Researchers measured GdCo (orthorhombic) and found that its unit cell is a = 3.9 Å, b = 4.87 Å, c = 4.22 Å. Researchers measured TmSBr (FeOCl type) and found that its unit cell is a = 5.29 Å, b = 3.99 Å, c = 8.08 Å. Researchers measured ZnO (P63mc, wurtzite) and found that its unit cell is a = 3.249 Å, c = 5.204 Å. When (NH4)2CrO4 is measured, the unit cell is b = 6.258 Å. When ErH3 is measured, the unit cell is a = 3.621 Å, c = 6.526 Å. When RuB2 (orthorhombic) is measured, the unit cell is a = 2.865 Å, b = 4.045 Å. When Fe2SiO4 (fayalite) is measured, the unit cell is a = 4.817 Å, b = 10.477 Å, c = 6.105 Å. Researchers measured UAlSi (hexagonal) and found that its unit cell is a = 10.778 Å, c = 8.433 Å. When FeSO4F (triclinic) is measured, the unit cell is a = 5.074 Å, b = 5.082 Å, c = 7.336 Å. When GeSe0.825Te0.175 (hexagonal, 649 K) is measured, the unit cell is a = 3.814 Å, c = 15.69 Å. When CaIrO3 (orthorhombic) is measured, the unit cell is a = 3.14 Å, b = 9.85 Å, c = 7.29 Å. Researchers measured Hg0.7Cr0.3Sr2CuO4 (polycrystal, nominal composition) and found that its unit cell is a = 3.845 Å, c = 8.715 Å. Researchers measured Sr10(GeO4)3(SO4)3F2 (hexagonal) and found that its unit cell is a = 9.905 Å, c = 7.392 Å. When Li4Ti5O12 (Fd-3m, spinel) is measured, the unit cell is a = 8.364 Å. Researchers measured Dy6MnGe2S14 (P63) and found that its unit cell is a = 9.82 Å, c = 5.75 Å. When Pb(GaCl4)2 (powder) is measured, the unit cell is a = 12.254 Å, b = 10.277 Å, c = 20.362 Å. When UAl3 (Pm-3m, L1_2 (AuCu3 type)) is measured, the unit cell is a = 4.28 Å. When Er6Co7Ga21 (Ho6Co7Ga21 type) is measured, the unit cell is a = 16.651 Å, c = 4.125 Å. When SmH3 (hexagonal, H/M 2.9-3.0) is measured, the unit cell is c = 6.779 Å. Researchers measured (Sn0.77Bi0.23Se)1.150VSe2 (film, misfit layer) and found that its unit cell is c = 11.946 Å. When Y2Fe17 is measured, the unit cell is a = 8.476 Å, c = 8.256 Å. When (LaF3)0.995(SrF2)0.005 (ceramic, tysonite) is measured, the unit cell is a = 7.19 Å, c = 7.375 Å. Researchers measured TbCo1.8Ga1.2 (P63/mmc, CeNi3 type) and found that its unit cell is a = 5.161 Å, c = 16.34 Å. When LiNbO3 (congruent melt composition, 48.5 mol% Li) is measured, the unit cell is a = 5.148 Å, c = 13.863 Å. When La4Si2O7N2 is measured, the unit cell is a = 8.036 Å, b = 10.992 Å, c = 11.109 Å. Researchers measured ZnCr2S4 (Fd-3m, spinel) and found that its unit cell is a = 9.997 Å. When Cu0.5Co0.5Fe2O4 (Fd-3m, powder, spinel) is measured, the unit cell is a = 8.384 Å. Researchers measured CaCO3 (aragonite, Pmcn setting, average of 8 structures) and found that its unit cell is a = 4.961 Å, b = 7.968 Å, c = 5.742 Å. When Na7Am6F31 (R-3, Na7Zr6F31 type) is measured, the unit cell is a = 14.48 Å, c = 9.665 Å. Researchers measured SrAl3(PO4)(PO3OH)(OH)6 (goyazite) and found that its unit cell is c = 16.611 Å. Researchers measured Ir0.53Ru0.47 (cF4) and found that its unit cell is a = 3.818 Å. When LiH (rock salt) is measured, the unit cell is a = 4.093 Å.